Values from experiment

Researchers measured BaTiO3 (at 546 nm, tetragonal, r51, clamped) and found that its Pockels coefficient is 820 pm/V.